Measurements on KH2PO4 (at 579 nm, along c, 293 K) yield a refractive index of 1.5.
By experiment, one obtains for TiO2 (Pbca, brookite, red light, least principal value) a refractive index of 2.5.
By experiment, one obtains for RbBr (wavelength region 1-8 um, derived from dielectric constant) a refractive index of 1.5.
Measurements on SiO2 (amorphous, fused quartz glass) yield a refractive index of 1.5.
By experiment, one obtains for Cu3(WO4)2(OH)2 (at 589 nm, cuprotungstite, in the basal plane) a refractive index of 2.2.
Measurements on LiNbO3 (at 2000 nm, along c) yield a refractive index of 2.1.
Measurements on As2Se3 (amorphous, at 8000 nm, vitreous) yield a refractive index of 2.8.
By experiment, one obtains for LiB3O5 (at 532 nm, along a) a refractive index of 1.6.
By experiment, one obtains for K0.9Ba0.1Al1.1Si2.9O8 (at 589 nm, hyalophane, natural mineral, Cn10, greatest principal value) a refractive index of 1.5.
Measurements on Sr(NO3)2 (at 589 nm) yield a refractive index of 1.6.
Measurements on SiO2 (at 49603 nm, quartz, in the basal plane, 298 K) yield a refractive index of 2.2.
Measurements on As (middle principal value) yield a refractive index of 3.6.
Measurements on Au (at 560 nm, 298 K) yield a refractive index of 0.31.
By experiment, one obtains for Ca(UO2)6O4(OH)6(H2O)8 (Pna21, at 589 nm, becquerelite, greatest principal value) a refractive index of 1.8.
By experiment, one obtains for Mg2PO4F (at 589 nm, least principal value) a refractive index of 1.6.
By experiment, one obtains for Ag (at 1550 nm) a refractive index of 0.51.
By experiment, one obtains for BaF2 (at 589 nm, frankdicksonite) a refractive index of 1.5.
By experiment, one obtains for GaAs (at 1549.4 nm, 298 K) a refractive index of 3.4.
By experiment, one obtains for MnWO4 (P2/c, at 589 nm, huebnerite, middle principal value) a refractive index of 2.2.
Measurements on KFe(SO4)2(H2O)4 (P21/c, at 589 nm, goldichite, least principal value) yield a refractive index of 1.6.
Measurements on RbH2PO4 (at 300 nm, along c) yield a refractive index of 1.5.
By experiment, one obtains for LiNaZrSi6O15 (at 589 nm, zektzerite, natural crystal with some Ti and Hf, least principal value) a refractive index of 1.6.
By experiment, one obtains for Li6Te(MoO4)6(H2O)13 (at 589 nm, in the basal plane) a refractive index of 1.7.
By experiment, one obtains for BaTiO3 (at 2128.4 nm, in the basal plane, 298 K) a refractive index of 2.3.